Experimental results

In the laboratory, CdSe (at 3391.3 nm, hexagonal, 6mm, r13, clamped, 298 K) shows a Pockels coefficient of 1.8 pm/V.
In the laboratory, KH2PO4 (linear electro-optic coefficient r) shows a Pockels coefficient of 11 pm/V.
According to lab measurements, GdCa4O(BO3)3 (at 632.8 nm, r33, unclamped, 298 K) has a Pockels coefficient of 2 pm/V.
According to lab measurements, KH2PO4 (at 550 nm, tetragonal, r63) has a Pockels coefficient of -10 pm/V.
In the laboratory, SiO2 (at 633 nm, α, quartz, r41, unclamped) shows a Pockels coefficient of 0.19 pm/V.
In the laboratory, SiO2 (at 633 nm, α-quartz, r11, unclamped) shows a Pockels coefficient of -0.45 pm/V.
In the laboratory, Ba2NaNb5O15 (at 633 nm, orthorhombic, r51, high frequency (clamped)) shows a Pockels coefficient of 88 pm/V.
According to lab measurements, GaAs (at 900 nm, r41 = r52 = r63) has a Pockels coefficient of 1.1 pm/V.
According to lab measurements, LiNbO3 (at 633 nm, r22 unclamped, absolute value, congruent, doped 0.625 mol% ZrO2, 298 K) has a Pockels coefficient of 6.1 pm/V.
In the laboratory, KH2PO4 (r63, unclamped (constant stress)) shows a Pockels coefficient of 10 pm/V.
According to lab measurements, KH2PO4 (at 633 nm, r63) has a Pockels coefficient of -10 pm/V.
According to lab measurements, CsH2AsO4 (r63, unclamped) has a Pockels coefficient of 19 pm/V.
According to lab measurements, LiNbO3 (r22) has a Pockels coefficient of 6.6 pm/V.
According to lab measurements, GaAs (at 1000 nm, r14) has a Pockels coefficient of 1.2 pm/V.
In the laboratory, BaTiO3 (at 546 nm, effective combination r_c (not r33 alone), unclamped, flux-grown, poled, 500 Hz, 298 K) shows a Pockels coefficient of 106 pm/V.
According to lab measurements, LiNbO3 (at 3390 nm, r22, clamped, at 300 MHz, single domain) has a Pockels coefficient of 3.5 pm/V.